Lutetium monosilicide has a forbidden gap of 0 eV. It is a metal.

What is the forbidden gap of CeIr₂Si₂? It has none, as it is a metal.